Reported measurements

Task: give the experimental result for Sb (R-3m, at 400 nm, antimony, rhombohedral, R2, higher of two polarisations).
Answer: reflectance 73.4 %